Laboratory data

composition, source, volume thermal expansion coefficient [10⁻⁶/K]
NiAs2 (300 K), lab-measured, 30
NaCl (298 K), lab-measured, 118
"LiI (Fm-3m, rock salt, 295 K)", lab-measured, 180
Hf (three times linear coefficient), lab-measured, 18